{"formula": "MgC2 (tetragonal)", "source": "experimental", "density [g/cm³]": 2.07}